Values from experiment

composition & method & electron affinity [eV] \\
\hline
SrO & experiment & 1 \\
Xe (solid, band gap minus photoemission threshold) & experiment & 0.4 \\
HfO2 & experiment & 2.7 \\
In2O3 & experiment & 4.5 \\
SnO2 & experiment & 4.5 \\
GaSb (zincblende, 300 K) & experiment & 4.1 \\
Si & experiment & 4 \\
CdTe (zincblende) & experiment & 4.3 \\
WSe2 (n-type) & experiment & 4 \\
CdTe (cubic) & experiment & 4.3 \\
InSb & experiment & 4.4 \\
GaP (cubic) & experiment & 4 \\
AlSb (zincblende) & experiment & 3.6 \\
ZnS (zincblende) & experiment & 3.9 \\
C (film, diamond, H-terminated CVD diamond surface) & experiment & -0.8 \\
AlAs (from the indirect conduction band minimum) & experiment & 3.5 \\